Laboratory data

Experiments find that SiC (P63mc, 4H, donor, hexagonal Si site, for P) has a defect level below the conduction band of 60 meV.
Experiments find that CdTe (donor, Cd site, for Ga) has a defect level below the conduction band of 13.83 meV.
Experiment gives ZnO (shallow donor, electron-irradiated, Zn interstitial or related complex, approximate, for Zn interstitial) a defect level below the conduction band of 30 meV.
Experiment gives CdTe (donor, Cd site, tentative assignment, extrapolated from excited-state series, for Ga) a defect level below the conduction band of 13.88 meV.
Experiment gives GaAs (F-43m, zincblende, donor, typical activation energy, for Si, 300 K) a defect level below the conduction band of 6 meV.
Experiments find that CdTe (film, donor, on activated lattice site, for In, 1.6 K) has a defect level below the conduction band of 14.8 meV.
Experiments find that Si (double donor, neutral state D0 (0/+), substitutional, for Te) has a defect level below the conduction band of 199 meV.
Experiments find that ZnO (P63mc, wurtzite, donor, Zn site, liquid-helium temperature, for Ga) has a defect level below the conduction band of 54.6 meV.
Experiment gives SiC (P63mc, 4H, donor, for N, 298 K) a defect level below the conduction band of 60 meV.
Experiment gives TiO2 (P42/mnm, rutile, donor, singly ionised vacancy, from thermal activation energy, for O vacancy) a defect level below the conduction band of 325 meV.
Experiments find that GaAs (donor, Ga site, for Si) has a defect level below the conduction band of 5.84 meV.
Experiments find that GaAs (shallow donor, As site, 1s ground state, for Se) has a defect level below the conduction band of 5.79 meV.